Researchers measured Ba8Ga16Sn30 (polycrystal, type-VIII clathrate, n-type, from fit to electrical resistivity, uncertainty 0.1 eV, resistivity vs temperature) and found that its band gap is 0.6 eV.
When CdS (direct, 0 K) is measured, the band gap is 2.6 eV.
Researchers measured PbS (Fm-3m, rock salt, direct, infrared absorption, 298 K) and found that its band gap is 0.4 eV.
When Zn3GaInS6 is measured, the band gap is 3.3 eV.
Researchers measured Cs10(H2O)18Mn4S(SnS4)4 (triclinic) and found that its band gap is 2.7 eV.
Researchers measured GaAs (1.6e+19 carriers per cm³, p-type, heavily doped, direct, 297 K) and found that its band gap is 1.4 eV.
When Si (amorphous, film, hydrogenated a-Si:H) is measured, the band gap is 1.6 eV.
Researchers measured AlP (F-43m, zincblende, reflectivity and transmission, 293 K) and found that its band gap is 2.4 eV.
When Si (Si24, quasi-direct) is measured, the band gap is 1.4 eV.
When GaTe (direct) is measured, the band gap is 1.6 eV.
When Li2CdSiS4 (orthorhombic) is measured, the band gap is 3.8 eV.
When GaSb (from conductivity slope or optical absorption edge, not stated which, 298 K) is measured, the band gap is 0.8 eV.
When Er2Ti2S2O5 (layered perovskite) is measured, the band gap is 1.9 eV.
When ZnTe (cathodoluminescence and reflectivity, 77 K) is measured, the band gap is 2.4 eV.
When C (Fd-3m, diamond, natural diamond) is measured, the band gap is 5.5 eV.
When SiC (F-43m, 3C, indirect, 300 K) is measured, the band gap is 2.4 eV.
When SiC (R3m, 15R, indirect, exciton gap) is measured, the band gap is 3.0 eV.
Researchers measured LaOCuTe (P4/nmm, ZrCuSiAs type) and found that its band gap is 2.3 eV.
When Ga0.56Al0.44As (at direct-indirect crossover composition) is measured, the band gap is 2.0 eV.
When GaS (indirect, optical absorption, 4.2 K) is measured, the band gap is 2.6 eV.
Researchers measured ZnO (direct, 0 K) and found that its band gap is 3.4 eV.
When ZnO (film, Ga-doped) is measured, the band gap is 3.3 eV.
Researchers measured CrOCl and found that its band gap is 3.2 eV.
When Ga0.8In0.2As0.12Sb0.88 (film, p-type, MBE-grown) is measured, the band gap is 0.6 eV.
Researchers measured Si (film, radiation-damaged silicon on sapphire, 298 K) and found that its band gap is 1.1 eV.
When GaP (F-43m, zincblende, indirect, Gamma-X) is measured, the band gap is 2.3 eV.
Researchers measured TlS and found that its band gap is 0.9 eV.
Researchers measured SiO2 (amorphous, film) and found that its band gap is 8.8 eV.
When InAs (2 K) is measured, the band gap is 0.4 eV.
Researchers measured InP (free exciton gap plus estimated 4.8 meV exciton binding energy, reflectivity, 1.8 K) and found that its band gap is 1.4 eV.
Researchers measured PbTe and found that its band gap is 0.3 eV.
When In0.03Ga0.97As0.99N0.01 (film, approximate, p-type HBT base layer) is measured, the band gap is 1.2 eV.